composition, source, unit cell
"Ag2.4In2Mo15Se19 (R-3c, In2Mo15Se19 type)", experimental, "a = 9.91 Å, c = 57.36 Å"
"Ba4.35Na1.65Nb9.65Ti0.35O30 (tetragonal, above orthorhombic-tetragonal transition)", experimental, "a = 17.64 Å, c = 8 Å"